Ba0.976La0.016Ti0.976Ga0.032O3 (ceramic, permittivity maximum at 10 kHz, diffuse transition, tetragonality persists above; nominal composition) | measured | ferroelectric Curie temperature 40 °C
KTiOAsO4 (Pna21) | measured | ferroelectric Curie temperature 880 °C
NaH3(SeO3)2 (β, paraelectric α to ferroelectric β, second-order close to first-order) | measured | ferroelectric Curie temperature -79 °C
BaTi0.96Fe0.04O3 (P4mm, ceramic, tetragonal perovskite) | measured | ferroelectric Curie temperature 118 °C
Bi0.75Ba0.25Fe0.75Ti0.25O3 (ceramic, doped with 0.1 wt% MnO2) | measured | ferroelectric Curie temperature 619 °C
K14.2Na10.6Ba75.2Nb175.2O525.6 (tungsten bronze) | measured | ferroelectric Curie temperature 432 °C
Pb3MgNb2O9 (perovskite, relaxor, broad transition, average from low-frequency permittivity maximum) | measured | ferroelectric Curie temperature -8 °C
PbZr0.5Ti0.5O3 | measured | ferroelectric Curie temperature 350 °C
Ba0.75Bi8.32Ti7O27 (BiT-BBTi superlattice-structured (m=3 and m=4) layered perovskite) | measured | ferroelectric Curie temperature 540 °C
Ba0.94Ca0.06Ti0.925Zr0.075O3 (ceramic, R-O phase boundary) | measured | ferroelectric Curie temperature 98 °C
Ba0.8K0.1Bi0.1TiO3 (approximate) | measured | ferroelectric Curie temperature 240 °C
KNbO3 (perovskite) | measured | ferroelectric Curie temperature 412 °C
K0.44Na0.52Li0.04Nb0.86Ta0.10Sb0.04O3 (ceramic) | measured | ferroelectric Curie temperature 253 °C
Ca0.85Li0.075Ce0.075Bi4Ti4O15 (ceramic, Aurivillius, textured 98%, RTGG) | measured | ferroelectric Curie temperature 780 °C
Ba0.71Sr0.29TiO3 (from permittivity maximum) | measured | ferroelectric Curie temperature 21 °C
BaTiO3 (approximate, cubic to tetragonal) | measured | ferroelectric Curie temperature 135 °C
Bi0.648Pb0.352Fe0.648Zr0.053Ti0.299O3 (ceramic, perovskite, rhombohedral and tetragonal phases coexist) | measured | ferroelectric Curie temperature 560 °C
Sr2(Nb0.5Ta0.5)2O7 (ceramic) | measured | ferroelectric Curie temperature 820 °C
Ba0.35Pb0.65ZrO3 (ceramic) | measured | ferroelectric Curie temperature 0 °C
Na0.9Ba0.1Nb0.9Ti0.1O3 (ceramic) | measured | ferroelectric Curie temperature 235 °C
Pb(Mg0.33333Nb0.66667)0.62Ti0.38O3 (tetragonal perovskite, on cooling, cubic to tetragonal) | measured | ferroelectric Curie temperature 168 °C
BaTiO3 (cubic to tetragonal transition on cooling) | measured | ferroelectric Curie temperature 120 °C
PbTiO3 | measured | ferroelectric Curie temperature 495 °C
Bi0.73Ba0.27Fe0.69Ti0.29Zn0.02O3 (ceramic, coarse-grained, doped with 0.17 wt% MnO2) | measured | ferroelectric Curie temperature 510 °C
BaTiO3 (tetragonal perovskite, tetragonal to cubic) | measured | ferroelectric Curie temperature 120 °C
(Pb(Zn0.3333Nb0.6667)O3)0.91(PbTiO3)0.09 (perovskite, approximate value, at morphotropic phase boundary composition) | measured | ferroelectric Curie temperature 180 °C
Pb0.66Bi0.34Ti0.66Sc0.34O3 (ceramic, perovskite) | measured | ferroelectric Curie temperature 460 °C
K0.49Na0.49Li0.02NbO3 (ceramic, perovskite, textured, F001 40%) | measured | ferroelectric Curie temperature 430 °C
SrBi2Nb2O9 (ceramic, layered perovskite) | measured | ferroelectric Curie temperature 418 °C
Ba0.64Sr0.36TiO3 (ceramic, tape cast, 120 um thick) | measured | ferroelectric Curie temperature 46 °C
Bi0.52Pb0.48Mg0.091Ti0.571Fe0.156Sc0.182O3 (perovskite) | measured | ferroelectric Curie temperature 450 °C
(Ba0.865Ca0.135Ti0.91Zr0.09O3)0.3(BiFeO3)0.7 (ceramic) | measured | ferroelectric Curie temperature 336 °C